Laboratory data

According to lab measurements, Ag2S (for Ag) has an interstitial migration energy of 3.2 kcal/mol.
In the laboratory, SrF2 (for F) shows an interstitial migration energy of 24 kcal/mol.